Experimental results

When CdTe (at 400 nm) is measured, the extinction coefficient is 1.02.